Experimental results

composition, source, magnetic order
"DyCoAl (P63/mmc, MgZn2 type)", measured, ferromagnetic
"Mn3Ga (P63/mmc, D0_19, triangular, weak uncompensated moment)", measured, antiferromagnetic